Measured properties

composition	longitudinal speed of sound (experimental) [km/s]
H2 (polycrystal, solid, 4.2 K)	2.2
ThO2 (298 K)	6
Y3Ga5O12 (garnet, along [100], 298 K)	7.1
Mg2SiO4 (spinel, isotropic average from elastic moduli, 298 K)	9.8
NaCl (Fm-3m, halite, average for zero-porosity isotropic aggregate)	4.5
Ta	4.1
C (Fd-3m, diamond, type I, along [110], 300 K)	18
PbCl2 (orthorhombic, isotropic Hill average from single-crystal constants, 298 K)	2.7
Mg2SiO4 (wadsleyite)	9.7
InP	4.6
SiO2 (amorphous, annealed glass, 298 K)	5.9
LiIO3 (along c)	4
ZnO (P63mc, polycrystal, zincite, 99% dense, 298 K)	5.9
Cu (commercially pure copper M2)	4.6
SiC (P63mc, 4H)	14
Pt (isotropic solid, 293 K)	4
MgAl2O4 (Fd-3m, spinel, natural ordered spinel, isotropic average from single-crystal elastic constants, 488 K)	9.8
KC36 (stage 3, along c, 298 K)	4.2
Pd64Ni16P20 (amorphous, 298 K)	4.6
CsCdF3 (Pm-3m, cubic perovskite, Hill average of single-crystal elastic constants, 298 K)	4.2
As12Se55Ge33 (amorphous)	2.5
TlBr (Pm-3m, CsCl type, Hill average of single-crystal constants, 293 K)	2.1
ZrC (298 K)	8.2
SiO2 (quartz, along c)	6.3